Values from experiment

## FeNi3 (Fm-3m, disordered fcc, disordered)
Measured results
Curie temperature: 871 K

## La0.235Sm0.265Sr0.5CoO3 (rhombohedral perovskite)
Measured results
Curie temperature: 214 K

## Ni3Mn (fcc, atomically disordered)
Measured results
Curie temperature: 132 K

## EuB6 (upper of two ferromagnetic transitions)
Measured results
Curie temperature: 15 K

## Ba2MnReO6 (Fm-3m)
Measured results
Curie temperature: 120 K

## ErRh4B4 (P42/nmc, CeCo4B4 type, approximate)
Measured results
Curie temperature: 0.93 K

## CuRhMnO4 (spinel)
Measured results
Curie temperature: 35 K

## Co2NbAl
Measured results
Curie temperature: 383 K

## CrO2
Measured results
Curie temperature: 387 K

## Co1.6Zn0.4TiO4 (Fd-3m, ceramic, spinel)
Measured results
Curie temperature: 40 K

## NiCr0.7Fe1.3O4 (ceramic, nanocrystalline)
Measured results
Curie temperature: 697 K

## EuNiSi3 (I4/mmm, polycrystal, ThCr2Si2 type, transition from antiferromagnetic to ferromagnetic state on cooling, approximate)
Measured results
Curie temperature: 35 K